| formula | refractive index, lab-measured |
|---|---|
| BaSO4 (at 589 nm, barite) | 1.6 |
| Be2BO3(OH) (at 670 nm, hambergite, middle principal value) | 1.5891 |
| FeMgSi2O6 (at 589 nm, least principal value) | 1.7079 |
| CdHg(SCN)4 (at 633 nm, in the basal plane, 300 K) | 1.97 |
| CaF2 (Eu-doped) | 1.443 |
| CaCu(Si2O5)2 (at 589 nm, least principal value) | 1.605 |
| KNbO3 (at 514 nm, perovskite, in the basal plane, 298 K) | 2.33 |
| Ni3(PO4)2(H2O)8 (at 589 nm, least principal value) | 1.63 |
| GaAs (at 1550 nm) | 3.4 |
| LaF3 (film, at 550 nm, evaporated film, substrate at 30 C, packing density 0.80) | 1.55 |
| ThO2 (film, at 2000 nm, e-beam evaporated) | 1.75 |
| MgCaB6O11(H2O)6 (at 589 nm, hydroboracite, middle principal value) | 1.534 |